Measured properties

By experiment, one obtains for Ta (296.4 K) a Young's modulus of 163.63 GPa. By experiment, one obtains for Al3Sc (Pm-3m, L1_2, 298 K) a Young's modulus of 166 GPa. Measurements on Mo (wire) yield a Young's modulus of 358 GPa. By experiment, one obtains for Fe (polycrystal, isotropic value) a Young's modulus of 208.2 GPa. Measurements on MgO (ceramic, extrapolated to zero porosity, 298 K) yield a Young's modulus of 317 GPa. Measurements on Si3N4 (ceramic, pressureless sintered, density 3.08 g/cm3) yield a Young's modulus of 230 GPa. Measurements on Cu (Fm-3m, fcc, 293 K) yield a Young's modulus of 126 GPa. By experiment, one obtains for MgAl2O4 (Fd-3m, spinel, 298 K) a Young's modulus of 260 GPa. Measurements on ZrSiO4 (I41/amd, ceramic, zircon, sintered thin rods, 1023 K) yield a Young's modulus of 196 GPa. Measurements on LiYF4 yield a Young's modulus of 85 GPa. By experiment, one obtains for Al2O3 (ceramic, porosity 0 to 5%, 294 K) a Young's modulus of 365 GPa. By experiment, one obtains for Ni (99.7% purity, 473 K) a Young's modulus of 205.94 GPa. By experiment, one obtains for Mo a Young's modulus of 340 GPa. Measurements on C (diamond, indenter probe) yield a Young's modulus of 1140 GPa. Measurements on Al0.1CoCrFeNi (polycrystal, fcc, cold-rolled 50%, textured, along sheet normal direction) yield a Young's modulus of 172.53 GPa. By experiment, one obtains for Ru (hcp) a Young's modulus of 416.5 GPa. Measurements on AlCrNbSiTiVN6 (film, nominal equimolar metals) yield a Young's modulus of 350 GPa. Measurements on Fe2B (tetragonal) yield a Young's modulus of 294.2 GPa. By experiment, one obtains for W (1366 K) a Young's modulus of 359 GPa. Measurements on KGd(WO4)2 (Yb-doped, along b) yield a Young's modulus of 152.5 GPa. Measurements on Y2O3 (cubic, 1623 K) yield a Young's modulus of 131 GPa. By experiment, one obtains for Al2O3 (Saphikon fibre) a Young's modulus of 410 GPa. By experiment, one obtains for Fe4N (Pm-3m, γ') a Young's modulus of 159 GPa. By experiment, one obtains for Cd (polycrystal, drawn, 298 K) a Young's modulus of 53.19 GPa.